Experiments find that InN (P63mc, film, 7.5e+18 carriers per cm³, wurtzite, n-type, N-face, extrapolated to zero photon energy, in the basal plane) has an electronic permittivity of 7.6.
Experiment gives InSb (n-type) an electronic permittivity of 16.
Experiments find that AgCl (from squared refractive index) has an electronic permittivity of 4.3.
Experiments find that MoO3 has an electronic permittivity of 5.7.
Experiment gives CuI an electronic permittivity of 5.5.
Experiments find that ZnSe (F-43m, zincblende) has an electronic permittivity of 6.1.
Experiments find that CuInSe2 (I-42d, chalcopyrite, in the basal plane) has an electronic permittivity of 9.5.
Experiments find that TiSe2 (in the basal plane) has an electronic permittivity of 39.
Experiments find that SiC has an electronic permittivity of 6.7.
Experiment gives Na0.99Ca0.01Al1.01Si2.99O8 (albite, at optical frequencies) an electronic permittivity of 2.3.
Experiments find that LiF (Fm-3m, NaCl type) has an electronic permittivity of 1.9.
Experiments find that SiO2 (square of refractive index) has an electronic permittivity of 2.3.
Experiments find that Se (gray (trigonal), high frequency, in the basal plane) has an electronic permittivity of 7.
Experiments find that As2Se3 (along c, 300 K) has an electronic permittivity of 8.8.
Experiments find that CsCl (290 K) has an electronic permittivity of 2.6.
Experiment gives SnTe (2e+19 carriers per cm³, p-type, 300 K) an electronic permittivity of 52.
Experiments find that RbCl (at 5 K or lower, 5 K) has an electronic permittivity of 2.2.
Experiments find that SrO (Fm-3m, rocksalt) has an electronic permittivity of 3.5.
Experiment gives CdCr2S4 (Fd-3m, spinel, 300 K) an electronic permittivity of 7.8.
Experiments find that GaP (F-43m, zincblende, 300 K) has an electronic permittivity of 9.1.
Experiments find that GaP (300 K) has an electronic permittivity of 9.1.
Experiment gives Na0.97Ca0.03Al1.03Si2.97O8 (plagioclase, at optical frequencies, natural sample) an electronic permittivity of 2.3.
Experiments find that Ga0.18Al0.82As (300 K) has an electronic permittivity of 8.5.
Experiment gives Sb2Te3 (R-3m, along c) an electronic permittivity of 30.